Experimental results

By experiment, one obtains for Mg (473 K) a thermal conductivity of 151 W/(m K).
Measurements on SiC (ceramic, α, sintered, 3.10 g/cm3, 673 K) yield a thermal conductivity of 77.5 W/(m K).
By experiment, one obtains for Pt (pure, 293 K) a thermal conductivity of 70 W/(m K).
By experiment, one obtains for Cu3SbSe4 (total, 673 K) a thermal conductivity of 1.03 W/(m K).
By experiment, one obtains for K (bcc, 298 K) a thermal conductivity of 102.5 W/(m K).
By experiment, one obtains for Pb20Ge19Se61 (amorphous, bulk glass, 298 K) a thermal conductivity of 0.399 W/(m K).
Measurements on Ti (polycrystal, commercial tube material, below 80 C) yield a thermal conductivity of 16.5 W/(m K).
Measurements on Te (trigonal, 298 K) yield a thermal conductivity of 2.3 W/(m K).